Measured properties

AuSbTe2 (amorphous, film, at 650 nm) by measurement -> refractive index 3.3
TiO2 (film, e-beam evaporated from TiO2 at 0.15 nm/s) by measurement -> refractive index 2.26
K2Fe(SO4)2(H2O)6 (at 656 nm, greatest principal value) by measurement -> refractive index 1.4945
NaHIO3(OH)3(H2O) (at 530 nm, in the basal plane, 298 K) by measurement -> refractive index 1.64
AgCl (infrared ATR material) by measurement -> refractive index 2
AsS (α (realgar), least principal value) by measurement -> refractive index 2.46
LiAlSiO4 (R-3, at 589 nm, eucryptite, in the basal plane) by measurement -> refractive index 1.572
GaSe (at 5300 nm, in the basal plane, 293 K) by measurement -> refractive index 2.83